According to lab measurements, CdS (P63mc, wurtzite) has an electron affinity of 4.5 eV.
According to lab measurements, GaSe has an electron affinity of 3.4 eV.
In the laboratory, GaN (hexagonal) shows an electron affinity of 4 eV.
According to lab measurements, SiO2 (amorphous, film) has an electron affinity of 0.95 eV.
According to lab measurements, C (Fd-3m, diamond, hydrogen-terminated surface, not bare) has an electron affinity of -1.3 eV.
In the laboratory, Ge (300 K) shows an electron affinity of 4 eV.
In the laboratory, Na2KSb (Cs-treated photocathode) shows an electron affinity of 0.55 eV.
In the laboratory, Si (n-type) shows an electron affinity of 4 eV.